| Crystal | Forbidden gap (eV) |
|---|---|
| Ba₂SnS₃F₂ | 3.21 |
| K₂SbF₂Cl₃ | 4.01 |